composition & method & static permittivity \\
\hline
CdS (P63mc, wurtzite, in the basal plane) & experiment & 8.4 \\
Ta2O5 (film, anodic oxide in tantalum capacitor) & experiment & 27 \\
HgS (cinnabar, clamped, in the basal plane) & experiment & 14 \\
CaTiO3 (ceramic, at 50 Hz, zero-bias value) & experiment & 187 \\